Measured properties

formula, source, unit cell
ZrTiO4 (orthorhombic), measured, "a = 4.806 Å, b = 5.447 Å, c = 5.032 Å"
PbO2 (scrutinyite), measured, "a = 4.971 Å, b = 5.956 Å, c = 5.438 Å"
"N2O (Pa-3, cubic, CO2 type, 83 K)", measured, a = 5.656 Å
HfSe2, measured, "a = 3.742 Å, c = 6.16 Å"
"Mg3N2 (Ia-3, bcc D5_3)", measured, a = 9.93 Å
"Sb2V (I4/mcm, CuAl2 type)", measured, "a = 6.555 Å, c = 5.635 Å"
"NiCl2(H2O)6 (nickelbischofite, I2/m setting)", measured, "a = 8.786 Å, b = 7.076 Å, c = 6.625 Å"
"In2O3 (film, cubic, Mo-doped, 7 at.% Mo/In in solution, minor MoO3 phase present)", measured, a = 10.124 Å